Experimental results

- ZnTe (F-43m, zincblende): density (experimental) 5.636 g/cm³
- Ni3S2 (R32, heazlewoodite, directly measured, natural mineral): density (experimental) 5.82 g/cm³
- ThTe (Pm-3m, CsCl type): density (experimental) 10.65 g/cm³
- BaFe12O19 (powder, magnetoplumbite): density (experimental) 5.3 g/cm³
- Ca4Mg(B4O6(OH)6)(CO3)2 (borcarite): density (experimental) 2.77 g/cm³
- CaSO4 (Cmcm, anhydrite, specific gravity relative to water): density (experimental) 2.9 g/cm³
- Au (gold (mineral)): density (experimental) 19.3 g/cm³
- MgSiF6(H2O)6 (290.65 K): density (experimental) 1.788 g/cm³
- NH4CoPO4(H2O) (orthorhombic): density (experimental) 2.66 g/cm³
- Hg2GeSe4 (tetragonal, low-temperature modification, calculated from X-ray cell): density (experimental) 7.2 g/cm³
- Li4SiO4 (orthorhombic, 299 K): density (experimental) 2.39 g/cm³
- Sr(NO3)2 (290 K): density (experimental) 3 g/cm³
- Cd4GeSe6 (monoclinic, calculated from X-ray cell): density (experimental) 5.75 g/cm³
- Be3P2 (cubic, 298 K): density (experimental) 2.24 g/cm³
- HfB (orthorhombic): density (experimental) 12.19 g/cm³
- KAg(NO3)2: density (experimental) 3.22 g/cm³